Laboratory data

## HgTe (F-43m, zincblende, low frequency, 77 K)
Lab-measured results
static permittivity: 21